{"formula": "FeB (orthorhombic)", "source": "experimental", "unit cell": "a = 5.506 Å, b = 2.952 Å, c = 4.061 Å"}
{"formula": "HfN (film, reactively evaporated on stainless steel at 550 C, 0.09 Pa)", "source": "experimental", "unit cell": "a = 4.527 Å"}
{"formula": "La2SrCu2O6 (I4/mmm, powder)", "source": "experimental", "unit cell": "a = 3.865 Å, c = 19.941 Å"}
{"formula": "Cu2(PO4)(OH) (libethenite)", "source": "experimental", "unit cell": "a = 8.08 Å, b = 8.43 Å, c = 5.9 Å"}
{"formula": "NaBa4(BN2)3 (cubic)", "source": "experimental", "unit cell": "a = 7.917 Å"}
{"formula": "Pr3Ga5SiO14 (P321, Ca3Ga2Ge4O14 type)", "source": "experimental", "unit cell": "a = 8.094 Å, c = 5.072 Å"}
{"formula": "Sr(NH2)2 (monoclinic)", "source": "experimental", "unit cell": "a = 7.695 Å, b = 7.684 Å, c = 6.632 Å"}
{"formula": "Nd2Fe14BH5", "source": "experimental", "unit cell": "a = 8.93 Å, c = 12.32 Å"}